Measured properties

Si (p-type Si, with WSi2) by measurement -> Schottky barrier for holes 0.43 eV
PbTe (p-type, with In) by measurement -> Schottky barrier for holes 0.263 eV
Si ((100) face, epitaxial, fully faceted, 7-fold type A {111} facets, with NiSi2) by measurement -> Schottky barrier for holes 0.45 eV
Si (p-type Si, with Ni) by measurement -> Schottky barrier for holes 0.51 eV
GaAs (p-type, vacuum-cleaved surface, with Au, 300 K) by measurement -> Schottky barrier for holes 0.48 eV
Si ((111) face, epitaxial type B, 7-fold interface, with NiSi2) by measurement -> Schottky barrier for holes 0.33 eV
GaN (chemically cleaned, air-exposed surface, with Au) by measurement -> Schottky barrier for holes 1.9 eV
GaAs ((100) face, p-type, with Ag) by measurement -> Schottky barrier for holes 0.5 eV